Reported measurements

FeTiO3 (R-3, ilmenite, specific gravity of natural mineral) was studied experimentally, and its density equals 4.7 g/cm³.

As measured, H2O (ice I, 153 K) is found to have a density of 0.9305 g/cm³.